Reported measurements

formula	melting point (measured) [K]
ZnSe (approximate)	1800
NH3(H2O) (solid)	194
CoI2	793
Zn2P2O7	1250
S (crI)	388
KBr	1010
InSb	805
CuI (F-43m, sphalerite)	878
Ag4P2O7	850
LuB12 (incongruent)	2440
ZnS (approximate)	1970
MoO3	1070
Ge (diamond cubic)	1210
S (lowest-melting solid form)	386
LiSCN	550
Nd (bcc)	1290
I2	387
ThC2	2930
Cr5B3 (tetragonal)	2170
CaB4O7 (incongruent)	1260
ZnBr2 (hexagonal)	667
Ta3B4	3300
AgGaSe2 (tetragonal)	1130
CuCl2	906